composition & method & piezoelectric coefficient d36 [pC/N] \\
\hline
NH4H2PO4 (sign convention uncertain, pressure probably taken as positive, 153 K) & experiment & -83 \\
MgSO4(H2O)7 (epsomite, 298 K) & experiment & -3.8 \\